Reported measurements

Experiments find that Mo (listed as specific gravity) has a density of 10.2 g/cm³.

Experiments find that BaAl10MgO17 (Eu-doped) has a density of 3.77 g/cm³.

Experiments find that Cd (typical engineering figure) has a density of 8.57 g/cm³.

Experiment gives HgS (given as specific gravity) a density of 8.1 g/cm³.

Experiments find that Bi7Te3 (R-3m, hedleyite, calculated from cell) has a density of 8.93 g/cm³.

Experiments find that LuAl2 has a density of 6.552 g/cm³.

Experiments find that Al28C6O21N6 (powder, rhombohedral, X-ray density) has a density of 3.13 g/cm³.

Experiments find that Be (initial density of shock-test samples) has a density of 1.85 g/cm³.

Experiments find that K4Mg4(SO4)4Cl4(H2O)11 (C2/m, kainite, measured specific gravity) has a density of 2.15 g/cm³.

Experiments find that XeO3 (P212121, orthorhombic) has a density of 4.55 g/cm³.

Experiment gives C (Fd-3m, diamond, approximate value) a density of 3.5 g/cm³.

Experiment gives PuAl2 (Fd-3m, Cu2Mg type) a density of 8.06 g/cm³.

Experiments find that Mg3Al2Si3O12 (jeffbenite) has a density of 3.55 g/cm³.

Experiments find that Cd(ClO4)2(H2O)6 (P3m1) has a density of 2.36 g/cm³.

Experiments find that Rb2Fe(SeO4)2(H2O)6 has a density of 2.819 g/cm³.

Experiment gives TiO (Fm-3m, NaCl type) a density of 4.93 g/cm³.

Experiments find that MgF2 (tetragonal) has a density of 3.13 g/cm³.

Experiment gives RbCl (210 K) a density of 2.8256 g/cm³.

Experiment gives Ge (diamond, 300 K) a density of 5.3 g/cm³.

Experiments find that Cu4Fe5S8 (P222, haycockite, from X-ray cell) has a density of 4.35 g/cm³.

Experiments find that CsSb (P212121) has a density of 4.58 g/cm³.

Experiment gives NaCl (300 K) a density of 2.16 g/cm³.

Experiments find that NiAs2 (Pbca, pararammelsbergite) has a density of 7.12 g/cm³.

Experiment gives Ar (solid, 77 K) a density of 1.7 g/cm³.